{"formula": "Ta (polycrystal, 293 K)", "source": "experimental", "longitudinal speed of sound [km/s]": 4.1}
{"formula": "Al2O3 (R-3c, corundum)", "source": "experimental", "longitudinal speed of sound [km/s]": 10.83}